Values from experiment

composition & method & refractive index \\
\hline
GaP (F-43m, at 1318 nm, zincblende) & experiment & 3.0727 \\
Mg(OH)2 (at 589 nm, brucite, in the basal plane) & experiment & 1.566 \\
SiO2 (birefringent crystal, in the basal plane) & experiment & 1.544 \\
PbCuCl2(OH)2 (at 589 nm, percylite) & experiment & 2.05 \\
Nb0.67Ti0.33 (at 5000 nm, annealed 1200 C) & experiment & 10.2 \\
GaAs (at 700 nm) & experiment & 3.755 \\
Pu2(SO4)3(H2O)5 (at 589 nm, least principal value) & experiment & 1.598 \\
Ca3Fe2(SiO4)3 (Ia-3d, at 589 nm, andradite (garnet)) & experiment & 1.895 \\
Y2Si2O7 (at 589 nm, least principal value) & experiment & 1.731 \\
Cu2OSO4 (at 589 nm, middle principal value) & experiment & 1.82 \\
GaAs (at 10600 nm) & experiment & 3.24 \\
CaCO3 (at 589 nm, vaterite, in the basal plane) & experiment & 1.55 \\
SiC (film, at 1550 nm) & experiment & 2.57 \\
Mg4(CO3)3(OH)2(H2O)3 (at 589 nm, hydromagnesite, middle principal value) & experiment & 1.527 \\
LiTaO3 (point group 3m, along c, 303 K) & experiment & 2.18 \\
Ge (film, at 632.8 nm, evaporated) & experiment & 5.45 \\